BN (hexagonal or cubic) was studied experimentally, and its melting point equals 2970 °C. As measured, Sm2S3 (γ) is found to have a melting point of 1780 °C.